Reported measurements

Y (1000 K) by measurement -> linear thermal expansion coefficient 13.5 10⁻⁶/K
Er (averaged over directions, 100 K) by measurement -> linear thermal expansion coefficient 7.1 10⁻⁶/K
Mg2Al4Si5O18 (cordierite) by measurement -> linear thermal expansion coefficient 0.57 10⁻⁶/K
K by measurement -> linear thermal expansion coefficient 80 10⁻⁶/K